MnF3 by measurement -> cohesive energy 4.12 eV per atom
Ag (sublimation enthalpy) by measurement -> cohesive energy 3 eV per atom
AgGaTe2 (heat of atomization) by measurement -> cohesive energy 2.81 eV per atom
Mg (sublimation energy at room temperature, 298 K) by measurement -> cohesive energy 1.57 eV per atom